[lab-measured] Sr2FeMoO6 (double perovskite, bulk, reduced by Fe/Mo anti-site disorder): saturation moment per atom = 0.35 μB
[lab-measured] Mn3.75Ga0.25N (Pm-3m, perovskite, 0 K): saturation moment per atom = 0.059 μB
[lab-measured] Gd80Au20 (amorphous): saturation moment per atom = 5.6 μB
[lab-measured] Co2MnAl (bulk): saturation moment per atom = 1 μB